[measured] Fe (Im-3m, δ, for Fe, 1680 to 1788 K): activation energy of diffusion = 61.7 kcal/mol